Laboratory data

[experimental] Ca0.67Pt3B2 (hexagonal Ba0.67Pt3B2 type): unit cell = a = 5.99 Å, c = 5.13 Å
[experimental] RbAgAl0.45Fe0.55F6 (CsAgFeF6 type): unit cell = a = 7.19 Å, b = 7.39 Å, c = 10.32 Å
[experimental] NiTiO3 (R-3, ilmenite, 298 K): unit cell = a = 5.03 Å, c = 13.79 Å
[experimental] SmPo (Fm-3m, NaCl type, 298 K): unit cell = a = 6.72 Å
[experimental] Li (P63/mmc, α (hcp), below -193 °C): unit cell = a = 3.11 Å
[experimental] Na0.66Mg2.6Si4O10F2 (powder, synthetic fluorine hectorite): unit cell = a = 5.24 Å, b = 9.08 Å
[experimental] Ba(Mg0.5Re0.5)O3 ((NH4)3FeF6 type): unit cell = a = 8.08 Å
[experimental] KAl3Si3O10(OH)2 (muscovite 2M1): unit cell = a = 5.18 Å, b = 8.99 Å, c = 20.07 Å
[experimental] NH4I (Pm-3m, CsCl type): unit cell = a = 4.37 Å
[experimental] TlBa2Ca4Cu5O13 (P4/mmm, 1245): unit cell = a = 3.85 Å, c = 22.3 Å
[experimental] Th3P4 (I-43d, Th3P4 type): unit cell = a = 8.6 Å
[experimental] Hg2I2 (I4/mmm, Hg2Cl2 type): unit cell = a = 4.92 Å, c = 11.63 Å
[experimental] HgBa2Ca2Cu3O8 (P4/mmm): unit cell = a = 3.85 Å, c = 15.77 Å
[experimental] FeS2 (marcasite): unit cell = a = 4.44 Å, b = 5.39 Å, c = 3.37 Å
[experimental] Ni3Sn4 (powder, 14 nm crystallites in ball-milled composite with oxide-coated Si): unit cell = a = 12.25 Å, b = 4.05 Å, c = 5.2 Å
[experimental] Sm2CoGa8 (P4/mmm, Ho2CoGa8 type): unit cell = a = 4.26 Å, c = 11.14 Å
[experimental] LaOF (α (cubic), 298 K): unit cell = a = 5.76 Å
[experimental] Ta2H (β, body-centred tetragonal): unit cell = a = 3.38 Å, c = 3.41 Å
[experimental] Ag2Pb3Sb6S13 (ramdohrite): unit cell = a = 13.04 Å, b = 19.15 Å, c = 25.74 Å
[experimental] As2S3 (orpiment): unit cell = a = 11.47 Å, b = 9.58 Å, c = 4.26 Å
[experimental] KAlSi2O6 (leucite, cubic, high-temperature form, above 625 C): unit cell = a = 13.4 Å
[experimental] Na2S (cubic high-temperature form, form obtained at high temperature, approximate cell): unit cell = a = 11.29 Å
[experimental] ZrSe2 (P-3m1, C6, Zr-rich Zr1+xSe2, x 0.05 to 0.08): unit cell = a = 3.76 Å, c = 6.15 Å
[experimental] UN (Fm-3m, B1): unit cell = a = 4.89 Å